Experimental results

By experiment, one obtains for Si (9e+15 carriers per cm³, majority carriers, p-type Czochralski, compensated with B and P) a hole mobility of 323 cm²/(V s).